Experimental results

| compound | unit cell, experimental |
|---|---|
| PrNi5 (P6/mmm, CaCu5 type) | a = 4.95 Å, c = 3.97 Å |
| SrWO4 (I41/a, scheelite) | a = 5.42 Å, c = 11.95 Å |